{"formula": "Cu5As2 (P63/mmc, koutekite, hexagonal)", "source": "measured", "unit cell": "a = 11.51 Å, c = 14.54 Å"}
{"formula": "HgBa2CuO4 (Hg-1201)", "source": "measured", "unit cell": "a = 3.88 Å, c = 9.52 Å"}
{"formula": "Bi2Sr2CaCu2O8 (polycrystal, 2212, pseudotetragonal average cell, 300 K)", "source": "measured", "unit cell": "a = 5.41 Å, b = 5.41 Å, c = 30.68 Å"}
{"formula": "Gd2O2SO4 (powder, orthorhombic)", "source": "measured", "unit cell": "a = 4.18 Å"}
{"formula": "Si3N4 (P63, β, along c)", "source": "measured", "unit cell": "c = 2.9 Å"}
{"formula": "BiOF (P4/nmm, zavaritskite)", "source": "measured", "unit cell": "a = 3.75 Å, c = 6.23 Å"}
{"formula": "EuFeO3 (orthorhombic)", "source": "measured", "unit cell": "c = 7.68 Å"}
{"formula": "AgAlSe2 (I-42d, chalcopyrite, 300 K)", "source": "measured", "unit cell": "a = 5.96 Å"}
{"formula": "MgTi1.6Zr0.4O5 (pseudobrookite, Cmcm setting, 1293 K)", "source": "measured", "unit cell": "a = 3.77 Å, c = 10.21 Å"}
{"formula": "Ba2Si3O8 (monoclinic cell)", "source": "measured", "unit cell": "a = 12.51 Å, b = 4.69 Å"}
{"formula": "AgPbAsS3 (marrite, monoclinic)", "source": "measured", "unit cell": "b = 12.63 Å"}
{"formula": "ZnS (300 K)", "source": "measured", "unit cell": "a = 5.41 Å"}
{"formula": "Ti0.125Tc0.875 (I-43m, χ (αMn type), as-cast)", "source": "measured", "unit cell": "a = 9.58 Å"}
{"formula": "CuTb3SiSe7 (hexagonal)", "source": "measured", "unit cell": "a = 10.41 Å"}
{"formula": "Ir2S3", "source": "measured", "unit cell": "a = 8.47 Å, b = 6 Å, c = 6.14 Å"}
{"formula": "AuCuZn2 (Fm-3m, β″, Heusler (Cu2MnAl type), alloy 25.22 Au, 24.72 Cu, 50.06 at.% Zn)", "source": "measured", "unit cell": "a = 6.13 Å"}